Experiment gives AgCl (dilute solution, for Cd, 603 to 675 K) a diffusion prefactor D0 of 32.8 cm²/s.